Experimental results

By experiment, one obtains for Ge (donor, 3e15 Sb per cm3, low compensation, for Sb) a defect level below the conduction band of 0.0098 eV.